Laboratory data

Experiment gives Sb2O5 (298 K) a standard entropy of 31.3 cal/(mol K).

Experiments find that Sb2Te3 (298 K) has a standard entropy of 57.5 cal/(mol K).

Experiment gives B2O3 (amorphous, 298 K) a standard entropy of 18.58 cal/(mol K).

Experiments find that Na4SiO4 (298 K) has a standard entropy of 46.76 cal/(mol K).

Experiments find that Fe7S8 (298 K) has a standard entropy of 116.1 cal/(mol K).

Experiment gives CrS1.17 (298 K) a standard entropy of 16.7 cal/(mol K).

Experiment gives Li (298.16 K) a standard entropy of 6.753 cal/(mol K).

Experiments find that K2Al2Si6O16 (high-temperature sanidine, 298 K) has a standard entropy of 111.2 cal/(mol K).

Experiments find that NaNO3 (II, 298 K) has a standard entropy of 27.8 cal/(mol K).

Experiments find that BaO2 (298 K) has a standard entropy of 22.62 cal/(mol K).

Experiment gives Li2O2 (298 K) a standard entropy of 13.5 cal/(mol K).

Experiment gives CdCO3 (R-3c, otavite, 298.15 K) a standard entropy of 23.3 cal/(mol K).

Experiment gives FeSO4(H2O)7 (298.15 K) a standard entropy of 97.8 cal/(mol K).

Experiment gives Yb2O3 (includes estimated entropy below lowest measured temperature, 298.15 K) a standard entropy of 31.8 cal/(mol K).

Experiments find that ZrSiO4 (zircon, 298 K) has a standard entropy of 20.2 cal/(mol K).

Experiments find that Ti2O3 (α, 298 K) has a standard entropy of 18.8 cal/(mol K).

Experiments find that CaSO4(H2O)2 (298 K) has a standard entropy of 46.36 cal/(mol K).

Experiment gives PbSe (298 K) a standard entropy of 24.5 cal/(mol K).

Experiments find that Be3N2 has a standard entropy of 8.16 cal/(mol K).

Experiment gives NiCl2 (298 K) a standard entropy of 23.35 cal/(mol K).

Experiment gives Fe2O3 (hematite (α), 298 K) a standard entropy of 20.89 cal/(mol K).

Experiment gives Ca (298 K) a standard entropy of 10 cal/(mol K).

Experiments find that CaSO3(H2O)2 (298 K) has a standard entropy of 44 cal/(mol K).

Experiments find that LiCl(H2O) (298 K) has a standard entropy of 24.8 cal/(mol K).

Experiments find that MgSO4(H2O)1 (amorphous, 298 K) has a standard entropy of 33 cal/(mol K).

Experiments find that KAl(SO4)2(H2O)3 (298 K) has a standard entropy of 75 cal/(mol K).

Experiment gives CoCl2 (298 K) a standard entropy of 25.4 cal/(mol K).

Experiments find that MnF2 (polycrystal, 298.15 K) has a standard entropy of 22.043 cal/(mol K).

Experiments find that SrCl2(H2O)6 (298 K) has a standard entropy of 93.4 cal/(mol K).

Experiment gives ZrCl4 (298 K) a standard entropy of 43.4 cal/(mol K).

Experiment gives MgB2 (298 K) a standard entropy of 8.6 cal/(mol K).

Experiments find that K2SO4 (orthorhombic, 298 K) has a standard entropy of 42 cal/(mol K).